Researchers measured As (ε, black P type, phase stable above 448 C) and found that its unit cell is a = 3.62 Å, b = 10.85 Å, c = 4.48 Å. When Rb4Th(MoO4)4 (triclinic) is measured, the unit cell is a = 11.14 Å, b = 12.28 Å, c = 6.51 Å. Researchers measured TiPd (B19) and found that its unit cell is a = 4.59 Å, b = 2.8 Å, c = 4.84 Å. When Pd3Pb2Se2 (hexagonal axes) is measured, the unit cell is c = 14.621 Å.